When La(Fe0.8Al0.2)13 (amorphous, from magnetization at 10 kOe) is measured, the spin-wave stiffness is 51.5 meV Å².
When Fe0.65Ni0.35 (fcc, low-temperature value D0) is measured, the spin-wave stiffness is 140 meV Å².
When Fe82B18 (amorphous) is measured, the spin-wave stiffness is 165 meV Å².
When Co (hcp, 298 K) is measured, the spin-wave stiffness is 500 meV Å².
When La0.67Ca0.33MnO3 is measured, the spin-wave stiffness is 155 meV Å².
When Fe0.550Ni0.450 is measured, the spin-wave stiffness is 170.4 meV Å².
Researchers measured Co2MnGe (film, 298 K) and found that its spin-wave stiffness is 380 meV Å².
Researchers measured Fe40Ni40B20 (amorphous, film, sputtered, from high-field paraeffect) and found that its spin-wave stiffness is 151 meV Å².
When (Fe0.75Mn0.25)75P16B6Al3 (amorphous) is measured, the spin-wave stiffness is 21 meV Å².
Researchers measured Fe (crystalline, extrapolated to 0 K, 0 K) and found that its spin-wave stiffness is 350 meV Å².
Researchers measured Fe89Ni1Zr10 (amorphous) and found that its spin-wave stiffness is 30 meV Å².
When Ni (from T^3/2 coefficient of spontaneous magnetization) is measured, the spin-wave stiffness is 371 meV Å².
When Fe (film, (110) face, acoustic surface mode, not bulk; 24 atomic layers on W(110), along Gamma-H, for Fe, 300 K) is measured, the spin-wave stiffness is 160 meV Å².